Experimental results

composition	density (lab-measured) [g/cm³]
AgI (β (iodargyrite))	5.69
NaI(H2O)2 (given as specific gravity)	2.448
Fe(NO3)2(H2O)6	1.62
K3Co(CN)6 (monoclinic)	1.906
Bi2Ge3Te6 (R3m, directly measured density)	7.15
Bi2Te3 (R-3m, tetradymite)	7.73
Ag0.93Cu1.07S (Cmcm, stromeyerite, III, orthorhombic, X-ray density, 298 K)	6.194
CeC2 (I4/mmm, tetragonal, CaC2 type)	5.56
(NH4)3Co(NO2)6 (Fm-3)	2
CuCl (F-43m, zincblende, 298 K)	4.137
NaKMnSi4O10 (P-1, manaksite, calculated from X-ray cell)	2.71
NiAl2O4 (cubic, theoretical density)	4.45
Au (given as relative density)	19.32
Al2SiO5 (kyanite, mean specific gravity of gem material)	3.68
H3BO3 (P-1, sassolite, measured specific gravity)	1.48
Pb (at STP)	11.35
K2Pd3PtS6 (R-3m, powder, rhombohedral)	4.83
TmN	10.78
NaFeS2(H2O)2 (C2/c, erdite, calculated from X-ray cell)	2.216
FeCl3C6.87 (stage 1 graphite intercalation compound, HOPG-based, c-axis oriented)	2.39
SiC (ceramic, sintered, typical value)	3.2
Fe3O4 (Fd-3m, magnetite, specific gravity)	5.18
MgF2 (293 K)	3.13
PtAs2 (Pa-3, sperrylite, natural mineral, typical average)	10.58